Values from experiment

- Co (99.9% Co, 293 K): Vickers hardness (measured) 225 kgf/mm²
- Au (298 K): Vickers hardness (measured) 25 kgf/mm²